CoAs3 (Im-3, skutterudite, approximate value, 298 K) | measured | hole mobility 4000 cm²/(V s)
ZnSe (zincblende and wurtzite not distinguished, 300 K) | measured | hole mobility 28 cm²/(V s)
Si (1e+16 carriers per cm³, p-type, carriers is acceptor density, 300 K) | measured | hole mobility 420 cm²/(V s)
ZnSe (film, p-type, N-doped epilayer, hole density 4.0e16 cm-3 at 293 K, Hall, 77 K) | measured | hole mobility 596 cm²/(V s)